[lab-measured] Pb2Ga2S5 (orthorhombic): unit cell = a = 12.39 Å
[lab-measured] Li2RbC60 (Fm-3m, fcc, cryolite structure): unit cell = a = 13.896 Å
[lab-measured] Pu2Th (orthorhombic, tentative unit cell): unit cell = a = 9.82 Å, b = 8.164 Å, c = 6.681 Å
[lab-measured] Al(IO3)2NO3(H2O)6 (P321): unit cell = a = 6.764 Å, c = 8.088 Å